Zn (hcp, commercial purity) by measurement -> Young's modulus 97 GPa
VC by measurement -> Young's modulus 420 GPa
Ge (isotropic aggregate from single-crystal elastic data) by measurement -> Young's modulus 131.6 GPa
Gd by measurement -> Young's modulus 55 GPa
Mn by measurement -> Young's modulus 198 GPa
W (drawn wire) by measurement -> Young's modulus 407 GPa
MgAl2O4 (ceramic) by measurement -> Young's modulus 294 GPa
Ta (Im-3m, bcc, 293 K) by measurement -> Young's modulus 190 GPa